Experimental results

When Re3I9 is measured, the monoclinic angle β is 110 °. Researchers measured TaFeTe4 (α, 295 K) and found that its monoclinic angle β is 111 °. When Na2CO3(H2O)10 is measured, the monoclinic angle β is 116 °. Researchers measured AsSbS3 (getchellite, natural mineral) and found that its monoclinic angle β is 116 °. Researchers measured RbCuCl3 (γ, monoclinic, 4.2 K) and found that its monoclinic angle β is 92 °. Researchers measured DyIr3B2 (ErIr3B2 type) and found that its monoclinic angle β is 91 °. When Al2Si4O10(OH)2 (pyrophyllite, monoclinic) is measured, the monoclinic angle β is 100 °. When LaNbO4 (powder, monoclinic) is measured, the monoclinic angle β is 94 °. When Mg3Si4O10(OH)2 (talc) is measured, the monoclinic angle β is 100 °. Researchers measured K0.5Na0.5NbO3 (monoclinic perovskite, approximate value) and found that its monoclinic angle β is 90 °. When NaCa2Mg3(PO4)2(PO2(OH)2)(CO3)(OH)2(H2O)4 (girvasite) is measured, the monoclinic angle β is 90 °. Researchers measured ICl2AlCl4 (monoclinic) and found that its monoclinic angle β is 99 °.